Values from experiment

formula	density (lab-measured) [kg/m³]
CaWO4	6060
C (diamond)	3510
Cu (polycrystal, oxygen-free, annealed, 298 K)	8950
AgNO3 (orthorhombic, 293 K)	4350
SrTiO3 (298 K)	5110
Cu (annealed)	8940
Na2S2O3(H2O)5	1700
Na2HPO4(H2O)12 (293 K)	1520
Fe (800 K)	7690
Al (at STP)	2700
Ag (99.9% pure, 293 K)	10500
Cu0.7Zn0.3 (70/30 brass, 298 K)	8600
Pu (at STP)	19800
Rh (fcc)	12400
Ag (800 K)	10200
Rb (Im-3m, bcc, 293 K)	1530
Mg6Fe(OH)13(CO3)(H2O)4 (brugnatellite, hexagonal)	2140
MoO2 (298 K)	6470
MoS2	4900
Si3N4 (ceramic, bearing ball material)	3200
Al2TiO5	3620
Tm (polycrystal, 1000 K)	9080
(Fe0.52Ca0.01Mn0.46)3Al2Si3O12 (garnet)	4240
Hf (100 K)	13300